BaOs4Sb12
Bandgap: 0 eV

yttrium scandium aluminium garnet (Y3Sc2Al3O12)
Bandgap: 6.0 eV